Measured properties

compound, source, birefringence
"Ca5(PO4)3F (P63/m, at 589 nm, apatite)", measured, 0.003